According to lab measurements, NaCl has a bulk modulus of 28 GPa. In the laboratory, Mg2.84Fe0.10Ca0.06Al2Si3O12 (garnet, natural sample, K' fixed at 4, 300 K) shows a bulk modulus of 176 GPa. In the laboratory, MgS shows a bulk modulus of 78.9 GPa. According to lab measurements, Gd (adiabatic, 293 K) has a bulk modulus of 38 GPa. In the laboratory, Al2O3 (R-3c, α-Al2O3, isothermal, Hill average of single-crystal constants, 298 K) shows a bulk modulus of 249.66 GPa. In the laboratory, KI (Fm-3m, rock salt, isothermal, 300 K) shows a bulk modulus of 11.08 GPa. According to lab measurements, Pb5(SiO4)(VO4)2 (hexagonal, adiabatic, Hill average from measured single-crystal stiffnesses, 298 K) has a bulk modulus of 48.4 GPa. In the laboratory, Mg2SiO4 (isothermal, isotropic average, 1700 K) shows a bulk modulus of 95.2 GPa.